composition	hyperfine field (lab-measured) [T]
Y3Fe5O12 (tetrahedral Fe3+ site, for Fe, 78 K)	46
Fe7(Se0.90Te0.10)8 (intensity-weighted average over all sites, for Fe, 128 K)	22
Fe (dilute impurity in iron host, for Se)	69
Fe2O3 (R-3c, polycrystal, hematite, at dilute 181Ta impurity on Fe site, for Ta, 150 K)	9.1
Fe0.64Al0.16Si0.2 (powder, bcc disordered, mean of distribution, mechanically alloyed 36 h, nanocrystalline, for Fe)	15.9
Fe2(PO4)O (Pnma, α, Fe(III) site, for Fe, 30 K)	50
BaFe10Mn2O19 (powder, hexaferrite, 2b site, for Fe, 300 K)	39.7
CoO (Fm-3m, NaCl type, at dilute substitutional 111Cd impurity, extrapolated to 0 K, for Cd)	20.9
Ir0.01Fe0.99 (dilute 189Os impurity in iron matrix, field negative, for Os)	111.5
Fe2O3 (α, second of two fitted components, for Fe, 298 K)	51.5
BaSmCuFeO5 (powder, double perovskite, Fe3+ dominant component, approximate, for Fe, 300 K)	30
NaFe4Sb12 (filled skutterudite, for Sb)	1.04
Fe0.33NbS2 (for Fe)	5
Fe (dilute implanted 91Y impurity in Fe host, for Y, 0.01 K)	29.4
GdFe4Al8 (I4/mmm, ThMn12 type, for Gd)	18.8
Fe (dilute impurity in iron host, for Pb)	26.2